Reported measurements

When Ni21V2B6 (Fm-3m, Cr23C6 type (tau)) is measured, the unit cell is a = 10.485 Å. Researchers measured PdTe (P63/mmc, NiAs type) and found that its unit cell is c = 5.663 Å. Researchers measured SrGa2Si2O8 (feldspar (celsian-like)) and found that its unit cell is a = 8.481 Å, b = 13.142 Å, c = 14.444 Å. When ZrTiO4 (ceramic, disordered (high-temperature form), quenched, cation-disordered) is measured, the unit cell is a = 4.81 Å, b = 5.48 Å, c = 5.03 Å. Researchers measured K2Te (Fm-3m, C1) and found that its unit cell is a = 8.148 Å. Researchers measured Sr0.98AlEu0.02Si4N7 (α, orthorhombic) and found that its unit cell is b = 21.315 Å. Researchers measured Gd3Ni19B10 (298 K) and found that its unit cell is a = 13.215 Å, b = 8.747 Å, c = 5.846 Å. When U2Co11 is measured, the unit cell is a = 4.76 Å, c = 36.49 Å. When CO (P213, α) is measured, the unit cell is a = 5.647 Å. When Ru (hexagonal) is measured, the unit cell is a = 2.706 Å, c = 4.281 Å. When Cd0.63Hg0.37 (ω, tetragonal) is measured, the unit cell is a = 3.964 Å, c = 2.849 Å. Researchers measured ZnO (P63mc, wurtzite) and found that its unit cell is a = 3.249 Å, c = 5.203 Å. When Sn (I41/amd, βSn, Sn phase in Ni-P-Sn sample annealed at 200 °C) is measured, the unit cell is c = 3.183 Å. When AgAlP2Se6 (monoclinic) is measured, the unit cell is a = 6.353 Å, b = 11.007 Å, c = 13.588 Å. Researchers measured Ca5(PO4)3Cl (chlorapatite, hexagonal) and found that its unit cell is a = 9.629 Å, c = 6.777 Å. Researchers measured AlPO4(H2O)2 (metavariscite) and found that its unit cell is a = 5.16 Å, b = 9.47 Å, c = 8.47 Å. When Ni50Mn25Ga21Fe4 (Fm-3m, polycrystal, L2_1 austenite, as-spun fibre, nominal composition, 298 K) is measured, the unit cell is a = 5.828 Å. Researchers measured NH4Fe(SO4)2 (H3_2) and found that its unit cell is a = 4.84 Å, c = 8.33 Å. Researchers measured NiSe (P63/mmc, sederholmite (β), Ni deficient) and found that its unit cell is a = 3.624 Å, c = 5.288 Å. When PdTe2Cl6 (orthorhombic) is measured, the unit cell is a = 8.13 Å, b = 14.47 Å, c = 8.51 Å. Researchers measured CrN and found that its unit cell is a = 4.149 Å. Researchers measured La(OH)3 (P63/m, hexagonal) and found that its unit cell is a = 6.528 Å, c = 3.858 Å. When Ti2GaN (hexagonal) is measured, the unit cell is c = 13.3 Å. Researchers measured VC0.87 (Fm-3m, B1 (NaCl), 298 K) and found that its unit cell is a = 4.172 Å.